compound & method & bulk modulus [GPa] \\
\hline
TiO2 (P42/mnm, rutile, isothermal, K' fixed at 4) & experiment & 222 \\
Pt (Fm-3m, fcc) & experiment & 280.9 \\
CaSiO3 (perovskite) & experiment & 232 \\
SiO2 (β, adiabatic, 873 K) & experiment & 56.4 \\
Ca3Ga2Ge3O12 (Ia-3d, garnet, from measured elastic constants) & experiment & 165 \\
Ti2SC (Birch-Murnaghan fit) & experiment & 191 \\
HfN (cubic) & experiment & 306 \\
C (diamond, adiabatic, 298 K) & experiment & 443 \\
Fe2O3 (hematite) & experiment & 207 \\
Lu2O3 (1269 K) & experiment & 125 \\
MgO (Fm-3m, halite) & experiment & 162 \\
Mg1.74Fe0.26SiO4 (wadsleyite (β), adiabatic) & experiment & 175.4 \\